Values from experiment

formula, source, isomer shift [mm/s]
"Fe0.5Mn0.5WO4 (wolframite, against metallic Fe; octahedral Fe2+, for Fe, 298 K)", measured, 1.13
"Zr3Fe (stable, Re3B type, relative to α-Fe, for Fe, 298 K)", measured, -0.319
"MnFe2O4 (Fd-3m, spinel, A site, bulk, relative to natural iron, for Fe)", measured, 0.4
"Eu2Mg17 (relative to EuF3/SmF3; first of two listed values, for Eu)", measured, -11.1
"Sb2O5 (relative to 121Sb in SnO2, for Sb, 80 K)", measured, 1.06
"Te (against 125I/Cu, for Te, 80 K)", measured, 0.7
"KFe(SO4)2 (powder, yavapaiite, relative to alpha-Fe; natural mineral, for Fe, 290 K)", measured, 0.48
"SnI4 (relative to BaSnO3 source, for Sn)", measured, 1.47
"PtO2 (relative to 195Au in Pt metal source at 4.2 K, for Pt, 4.2 K)", measured, -0.34
"YSr2Cu2.7Fe0.3O7 (relative to alpha-Fe; doublet II, square-pyramidal Cu(2) site; oxygen content nominal, for Fe, 298 K)", measured, 0.01
"Co(NH3)6SbCl6 (relative to 121Sb in SnO2, for Sb, 80 K)", measured, -19.3
"Te(OH)6 (monoclinic, vs 125I/Cu source, for Te, 80 K)", measured, -0.98